Q: What static permittivity has been measured for SiC (at high frequency)?
A: 10.

Q: What static permittivity has been measured for CuBr (at 500 kHz, 293 K)?
A: 8.